Reported measurements

[experimental] TmB66 (cubic, theoretical (X-ray) density): density = 2.7 g/cm³
[experimental] MgFe0.8Cr1.2O4 (Fd-3m, powder, spinel, X-ray density): density = 4.5 g/cm³
[experimental] Fe3V7O16 (P63mc, nolanite): density = 4.7 g/cm³
[experimental] ZrO2 (P212121, orthorhombic P2_12_12_1): density = 6.1 g/cm³
[experimental] LiCN (orthorhombic): density = 1 g/cm³
[experimental] BaZnSnS4 (orthorhombic, calculated from X-ray cell): density = 4 g/cm³
[experimental] Mg2TiO4 (298 K): density = 3.5 g/cm³
[experimental] KSr2Br5 (5% Eu-doped): density = 4 g/cm³
[experimental] Pt (film, fcc, ultrathin film by plasma-enhanced atomic layer deposition): density = 21 g/cm³
[experimental] Ca2SnAl2Si6O18(OH)2(H2O)2 (P21/c, eakerite, calculated from X-ray cell): density = 2.9 g/cm³
[experimental] KAlSi3O8 (triclinic (amazonstone)): density = 2.6 g/cm³
[experimental] Cu11.25Sn0.75Sb4S13 (cubic, calculated from X-ray cell): density = 5.1 g/cm³